compound	band gap (measured) [eV]
CdSb (orthorhombic)	0.48